Laboratory data

When NaAlSi3O8 (albite, average) is measured, the refractive index is 1.5. Researchers measured CaSO4 (at 589 nm, γ (soluble anhydrite), along c) and found that its refractive index is 1.5.